Experiment gives Ni (Fm-3m, fcc, K1, 298 K) a magnetic anisotropy constant of -0.0047 MJ/m³.
Experiments find that BaFe12O19 (hexagonal, 300 K) has a magnetic anisotropy constant of 0.25 MJ/m³.